Values from experiment

## Si3N4 (ceramic, hot isostatically pressed)
Lab-measured results
density: 3.2 g/cm³

## HgTlS2 (theoretical density from lattice parameters)
Lab-measured results
density: 6.3 g/cm³

## UO2F2 (R-3m, computed from X-ray data)
Lab-measured results
density: 6.4 g/cm³

## Sn (β (tetragonal))
Lab-measured results
density: 7.3 g/cm³

## NbB (orthorhombic)
Lab-measured results
density: 7.5 g/cm³

## Ge (513 K)
Lab-measured results
density: 5.4 g/cm³

## BeNH4PO4(H2O) (tetragonal, 288 K)
Lab-measured results
density: 1.9 g/cm³

## CsCdTmTe3 (orthorhombic, calculated from X-ray cell)
Lab-measured results
density: 6 g/cm³